Values from experiment

formula	density (measured) [g/cm³]
Li2Sr((Li0.68Fe0.32)N)2 (I41/amd, X-ray density, 293 K)	2.907
Ag0.972Pt0.028	10.7
Eu2B5O9Cl (Pnn2)	4.3
WO3 (monoclinic)	7.16